## NH4H2PO4 (at 1058.2 nm, d36)
Experimental results
second-harmonic coefficient: 0.56 pm/V